Reported measurements

- NpAs2 (P4/nmm, sinusoidally modulated order, ferromagnetic below 18 K): Néel temperature (experimental) 54 K
- NdB6: Néel temperature (experimental) 7.7 K